{"formula": "InSe", "source": "experimental", "elastic constant C11 [GPa]": 73}
{"formula": "WC (P-6m2, α-WC)", "source": "experimental", "elastic constant C11 [GPa]": 720}
{"formula": "ZnO (hexagonal (6mm))", "source": "experimental", "elastic constant C11 [GPa]": 209}
{"formula": "RbCl (Fm-3m, rock salt)", "source": "experimental", "elastic constant C11 [GPa]": 36.3}